Experimental results

Ba0.67CuO2 by measurement -> Néel temperature 5 K
Fe2O3 (R-3c, hematite, canted antiferromagnet) by measurement -> Néel temperature 950 K
RbMnCl3 (approximate) by measurement -> Néel temperature 94 K
MnCO3 (canted antiferromagnet with weak ferromagnetism) by measurement -> Néel temperature 32 K
GdDyErHoTb (hcp) by measurement -> Néel temperature 186 K
HoFeO3 (Ho ordering, for Ho) by measurement -> Néel temperature 6.5 K
CuCl2(H2O)2 by measurement -> Néel temperature 4.3 K
NdPd3S4 (polycrystal, NaPt3O4 type) by measurement -> Néel temperature 2 K
NiCl2(H2O)2 (upper of two transitions; second at 6.309 K) by measurement -> Néel temperature 7.3 K
LaMnO3 (perovskite) by measurement -> Néel temperature 150 K
FeO (face-centered cubic) by measurement -> Néel temperature 198 K
VI2 (P-3m1, CdI2 type) by measurement -> Néel temperature 16 K
UIn3 (approximate value) by measurement -> Néel temperature 100 K
Dy2Mn4O9 by measurement -> Néel temperature 8 K
FeTiO3 (ceramic, high-pressure ferroelectric form) by measurement -> Néel temperature 110 K
Na3Ni2SbO6 by measurement -> Néel temperature 16 K
NpSb by measurement -> Néel temperature 207 K
EuAl2 by measurement -> Néel temperature 15 K
CeIr3Si2 (Imma, polycrystal, ErRh3Si2 type, upper of two magnetic transitions) by measurement -> Néel temperature 4.1 K
CePt2Sn2 (polycrystal, monoclinically distorted tetragonal) by measurement -> Néel temperature 0.88 K
Dy2PdSi3 by measurement -> Néel temperature 7 K
Zn0.2Ni0.8Cr2O4 (polycrystal, spinel) by measurement -> Néel temperature 30 K
Fe2O3 (hematite, synthetic) by measurement -> Néel temperature 943 K
TbB6 (Pm-3m, CaB6 type) by measurement -> Néel temperature 23 K